| Crystal | Band gap (eV) |
|---|---|
| PrRu4Sb12 | 0 |
| URuSn | 0 |